Experimental results

## BaMnF4 (orthorhombic, polarised along b, along c, 298 K)
Measured results
transverse speed of sound: 2.15 km/s

## Si
Measured results
transverse speed of sound: 5.41 km/s

## Mg3Al2(SiO4)3 (pyrope, 298 K)
Measured results
transverse speed of sound: 5.05 km/s

## MgGeO3 (R-3, polycrystal, ilmenite structure)
Measured results
transverse speed of sound: 4.21 km/s

## Y3Ga5O12 (along [100])
Measured results
transverse speed of sound: 4.06 km/s

## Th (quasi-isotropic, 298 K)
Measured results
transverse speed of sound: 1.516 km/s

## Al0.1CrFeCoNi (polycrystal, fcc, as-cast)
Measured results
transverse speed of sound: 3.176 km/s

## CaGeO3 (polycrystal, cubic, sample density 4.87 g/cm3)
Measured results
transverse speed of sound: 4.59 km/s

## SiC (ceramic, SiC-B grade, density 3.23 g/cm3)
Measured results
transverse speed of sound: 7.74 km/s

## Au (approximate)
Measured results
transverse speed of sound: 1.2 km/s

## Al (commercial purity 1100-O)
Measured results
transverse speed of sound: 3.1 km/s

## NaBrO3 (polarized along [1-10], along [110], 298 K)
Measured results
transverse speed of sound: 2.41 km/s